| formula | density [g/cm³], measured |
|---|---|
| MgCO3 (R-3c, calcite type, X-ray density, 298 K) | 3 |